[measured] Ir: melting point = 2710 K